Reported measurements

Researchers measured K (bcc, 294 K) and found that its thermal conductivity is 97.13 W/(m K).

Researchers measured H2 (solid, para with 0.5% ortho, 3 K) and found that its thermal conductivity is 150 W/(m K).

When NdB6 (ceramic, lattice part, Wiedemann-Franz electronic part subtracted, hot-pressed sample, 298 K) is measured, the thermal conductivity is 14.2 W/(m K).

Researchers measured In1.81Sn0.19O3 (film, bixbyite, 200 nm polycrystalline film, through thickness, sputtered in 3.0% O2, composition from target) and found that its thermal conductivity is 4.1 W/(m K).

When Al2O3 (hexagonal, 373 K) is measured, the thermal conductivity is 28.89 W/(m K).

When Bi (300 K) is measured, the thermal conductivity is 8.1 W/(m K).

Researchers measured BaTiO3 (500 K) and found that its thermal conductivity is 3 W/(m K).

When B4C (1248 K) is measured, the thermal conductivity is 16 W/(m K).